composition, source, activation energy of diffusion [kcal/mol]
"Ni0.5101Ga0.4899 (polycrystal, for Ni, 1083 to 1384 K)", experimental, 45.3
"Ag0.859Al0.141 (polycrystal, for Ag, 973 to 1123 K)", experimental, 41.2
"Zr (polycrystal, β, for Cr)", experimental, 41
"CaCO3 (R-3c, calcite, lattice diffusion, 99.5% CaCO3 with 0.5% MgCO3, for CO2, 963 to 1123 K)", experimental, 58
"Co (for C, 1223 to 1323 K)", experimental, 38.5
"SiO2 (amorphous, fused silica, for He, 600 to 1300 K)", experimental, 6.6
"Co0.96Cr0.04 (for Co, 1373 to 1623 K)", experimental, 65.8
"Ni0.9209Mo0.0791 (for Co, 1323 to 1523 K)", experimental, 69